In the laboratory, VN (S(298.15 K) - S(0 K), zero-point entropy not included, 298.15 K) shows a standard entropy of 8.91 cal/(mol K).
According to lab measurements, CaFe2O4 (298 K) has a standard entropy of 34.74 cal/(mol K).
In the laboratory, Na2Ti2O5 (298 K) shows a standard entropy of 41.56 cal/(mol K).
According to lab measurements, UO3 (γ, 298 K) has a standard entropy of 23.6 cal/(mol K).
In the laboratory, SiO2 (cristobalite, 298 K) shows a standard entropy of 10.35 cal/(mol K).
In the laboratory, Cu (298 K) shows a standard entropy of 7.913 cal/(mol K).
In the laboratory, GaSe (298 K) shows a standard entropy of 16.8 cal/(mol K).
According to lab measurements, AlPO4 (A, 298 K) has a standard entropy of 21.7 cal/(mol K).
According to lab measurements, PbF2 (298 K) has a standard entropy of 26.4 cal/(mol K).
In the laboratory, AuSn4 (298.15 K) shows a standard entropy of 59.9 cal/(mol K).
According to lab measurements, MnCO3 (precipitated, 298 K) has a standard entropy of 27 cal/(mol K).
In the laboratory, NaAlSi3O8 (P-1, low albite, 298 K) shows a standard entropy of 50.2 cal/(mol K).
According to lab measurements, Se (gray, 298.16 K) has a standard entropy of 10 cal/(mol K).
In the laboratory, Fe3C (α-cementite, 298 K) shows a standard entropy of 25 cal/(mol K).
In the laboratory, KOH(H2O) (298.15 K) shows a standard entropy of 28 cal/(mol K).
In the laboratory, Nd2Se3 (powder, 298.15 K) shows a standard entropy of 53.55 cal/(mol K).